Experiments find that SnCl4 has a melting point of -34 °C.

Experiments find that InHg has a melting point of -18 °C.

Experiments find that Au (fcc) has a melting point of 1060 °C.

Experiments find that Ag2SiS3 has a melting point of 710 °C.

Experiments find that CdGa3CrS7 (tetragonal) has a melting point of 937 °C.

Experiments find that Eu2O3 (freezing point) has a melting point of 2290 °C.

Experiments find that Al2O3 (R-3c, sapphire, lightly Ti3+-doped laser crystal) has a melting point of 2050 °C.

Experiments find that SmBr2 has a melting point of 669 °C.

Experiment gives S (γ-S8) a melting point of 107 °C.

Experiments find that B2F4 has a melting point of -56 °C.

Experiment gives PbTe (altaite) a melting point of 917 °C.

Experiment gives Xe2F3SbF6 a melting point of 159 °C.

Experiments find that U6Mn (incongruent, peritectic) has a melting point of 726 °C.

Experiments find that ScF3 has a melting point of 1530 °C.

Experiments find that KB3O5 has a melting point of 825 °C.

Experiments find that NaFeTiO4 (Pnma, approximate, in air) has a melting point of 1180 °C.

Experiments find that LaBi (congruent) has a melting point of 1620 °C.

Experiment gives KBr a melting point of 735 °C.

Experiments find that SrBr2 has a melting point of 653 °C.

Experiment gives YBa2Cu3O7 (incongruent (peritectic decomposition), in air, oxygen content nominal) a melting point of 1000 °C.

Experiments find that Nb3Ga (incongruent) has a melting point of 1860 °C.

Experiment gives RbGaCl4 a melting point of 345 °C.

Experiment gives In2O3 a melting point of 2000 °C.

Experiment gives FeAl2O4 (Fd-3m, spinel, incongruent by some studies, congruent at 1780 C by others) a melting point of 1750 °C.

Experiments find that Rb4Ag4Sn2(P2Se6)3 (monoclinic, congruent, approximate) has a melting point of 568 °C.

Experiment gives PtSn (congruent) a melting point of 1270 °C.

Experiment gives RaF2 a melting point of 1330 °C.

Experiment gives ZrN (cubic) a melting point of 2980 °C.

Experiments find that NdB66 (cubic) has a melting point of 2150 °C.

Experiments find that ScTaO4 has a melting point of 2300 °C.

Experiment gives InSb (F-43m, sphalerite) a melting point of 540 °C.

Experiment gives B18H22 a melting point of 180 °C.